Reported measurements

Experiments find that GaAs (direct, degenerate p-type, optical absorption edge, 298 K) has an optical gap of 1.39 eV.

Experiments find that CsCl has an optical gap of 7.7 eV.